Laboratory data

La1.85Sr0.15CuO4 (polycrystal, K2NiF4 type, nominal Sr content, maximum Tc of the series) by measurement -> superconducting temperature 39 K